By experiment, one obtains for Ba2BiInS5 (Cmc21, shortest, for Bi-S, 293 K) a bond length of 2.582 Å.